[experimental] NiCr2O4 (at 7400 Oe, 4.2 K): saturation moment per atom = 0.043 μB
[experimental] Ni0.548Pd0.452 (extrapolated to 0 K): saturation moment per atom = 0.57 μB
[experimental] Fe0.525Cr0.475 (extrapolated to 0 K): saturation moment per atom = 0.98 μB
[experimental] La0.3Eu0.4Ba0.3MnO3 (R-3c, polycrystal, rhombohedral): saturation moment per atom = 0.692 μB
[experimental] MnCr2S3.75Se0.25 (Fd-3m, spinel, extrapolated to zero field, 1.5 K): saturation moment per atom = 0.356 μB
[experimental] Ho0.6Gd0.4Al2 (4.2 K): saturation moment per atom = 2.83 μB
[experimental] Tb (P63/mmc, hcp, 0 K): saturation moment per atom = 9.34 μB
[experimental] Fe (Im-3m, film, bcc, 5 monolayers on Ag(001), Ni/Au capped, 4 K): saturation moment per atom = 2.6 μB
[experimental] Ni2Mn1.392In0.608 (at 5 T, martensitic state, 5 K): saturation moment per atom = 0.487 μB
[experimental] Ni52.5Mn24.5Ga23 (spontaneous moment from magnetization): saturation moment per atom = 0.938 μB
[experimental] Tb (α′, along b, 0 K): saturation moment per atom = 9.34 μB
[experimental] Y3Al0.8Fe4.2O12 (garnet, at 77 K, 77 K): saturation moment per atom = 0.087 μB
[experimental] Co2MnGa (Heusler): saturation moment per atom = 1.02 μB
[experimental] Cr0.1Ni0.7Fe2.2O4 (Fd-3m, spinel, 10 K): saturation moment per atom = 0.3599 μB
[experimental] Mg1.5FeTi0.5O4 (Fd-3m, polycrystal, spinel, slowly cooled): saturation moment per atom = 0.126 μB
[experimental] Na5Fe3F14 (chiolite type): saturation moment per atom = 0.226 μB
[experimental] Fe0.938Au0.062 (extrapolated to 0 K): saturation moment per atom = 2.08 μB
[experimental] CoS2 (Pa-3, pyrite): saturation moment per atom = 0.293 μB
[experimental] Co (film, fcc, 2 ML film, Ag/Co/Ag(001), 5 K): saturation moment per atom = 2.05 μB
[experimental] Pr2Fe4Co10BH3.7 (magnetization at 20 kOe, 298 K): saturation moment per atom = 1.14 μB
[experimental] Co (bcc): saturation moment per atom = 1.41 μB
[experimental] Gd (P63/mmc, hcp, 0 K): saturation moment per atom = 7.56 μB
[experimental] MnFe2O4 (ferrite): saturation moment per atom = 0.657 μB
[experimental] CeCo12B6 (R-3m, at 2 T, 4 K): saturation moment per atom = 0.284 μB
[experimental] Fe7S8 (ordered NiAs type): saturation moment per atom = 0.135 μB
[experimental] Ni: saturation moment per atom = 0.61 μB
[experimental] Nd2Fe16CoN3 (R-3m, powder, Th2Zn17 type, 300 K): saturation moment per atom = 1.745 μB
[experimental] HgCr2Se4 (Fd-3m, spinel): saturation moment per atom = 0.8 μB
[experimental] Mg1.1Fe1.8Ti0.1O4 (Fd-3m, polycrystal, spinel, slowly cooled from 1200 C): saturation moment per atom = 0.14 μB
[experimental] Ba3Cu2Fe24O41 (P63/mmc, Z-type hexaferrite, 0 K): saturation moment per atom = 0.389 μB
[experimental] CoFe2O4 (Fd-3m, spinel): saturation moment per atom = 0.471 μB
[experimental] Sr2MnReO6 (P21/c, double perovskite, at 5 T, 4.2 K): saturation moment per atom = 0.28 μB